Laboratory data

## Si3N4 (whisker, along whisker axis)
Experimental results
Young's modulus: 380 GPa